{"formula": "Mg0.23Zn0.77O (film, at 576 nm, hexagonal, on quartz substrate)", "source": "experimental", "refractive index": 1.877}
{"formula": "S4N4 (monoclinic)", "source": "experimental", "refractive index": 2.046}
{"formula": "ErFeO3 (at 795200 nm, orthoferrite, at 377 GHz, along c, 300 K)", "source": "experimental", "refractive index": 5.12}
{"formula": "LiAl(SiO3)2 (at 589 nm, β, greatest principal value)", "source": "experimental", "refractive index": 1.524}